Measured properties

According to lab measurements, Hf has a microindentation hardness of 200 kgf/mm².
In the laboratory, CoSi2 (Fm-3m, CaF2 type, 50 g load) shows a microindentation hardness of 890 kgf/mm².